Experimental results

Task: give the experimental result for Sb2S3 (black).
Answer: heat of fusion 11 kcal/mol

Q: What heat of fusion has been measured for KNO3?
A: 2.6 kcal/mol.

Q: What heat of fusion has been measured for KCl?
A: 6.3 kcal/mol.

Q: What heat of fusion has been measured for Mg?
A: 2.1 kcal/mol.

Task: give the experimental result for PbTe.
Answer: heat of fusion 14 kcal/mol

Task: give the experimental result for Rb (bcc).
Answer: heat of fusion 0.52 kcal/mol

Task: give the experimental result for K2Cr2O7 (II, monoclinic).
Answer: heat of fusion 8.8 kcal/mol

Q: What heat of fusion has been measured for Cs2B6O10 (orthorhombic)?
A: 17 kcal/mol.